Reported measurements

Ni0.3Zn0.7Fe2O4 (ceramic, large grained, density 5.1 g/cm3, in vacuum, 100 K) by measurement -> thermal conductivity 0.0287 W/(cm K)
InSb (298 K) by measurement -> thermal conductivity 0.21 W/(cm K)
BeO (ceramic, ceramic of density 2.8 g/cm3, 573 K) by measurement -> thermal conductivity 0.838 W/(cm K)
Tc (polycrystal, 373.2 K) by measurement -> thermal conductivity 0.501 W/(cm K)
AlN (polycrystal, highest reported for polycrystalline specimens, 300 K) by measurement -> thermal conductivity 2.2 W/(cm K)
Ge (Fd-3m, diamond cubic) by measurement -> thermal conductivity 0.55 W/(cm K)
InN by measurement -> thermal conductivity 1.2 W/(cm K)
LiAlSi4O10 (petalite, specimen details and porosity not reported, 391.5 K) by measurement -> thermal conductivity 0.0277 W/(cm K)
In (4.2 K) by measurement -> thermal conductivity 8.45 W/(cm K)
KH2PO4 (along c, 75.7 K) by measurement -> thermal conductivity 0.0622 W/(cm K)
Au (technically pure, 298 K) by measurement -> thermal conductivity 2.95 W/(cm K)
V (500 K) by measurement -> thermal conductivity 0.313 W/(cm K)
CoSi (along [210], 573 K) by measurement -> thermal conductivity 0.143 W/(cm K)
InAs (F-43m, zincblende, 400 K) by measurement -> thermal conductivity 0.2 W/(cm K)
Er (provisional value, along c, 273.2 K) by measurement -> thermal conductivity 0.187 W/(cm K)
TaC (face-centred cubic) by measurement -> thermal conductivity 0.222 W/(cm K)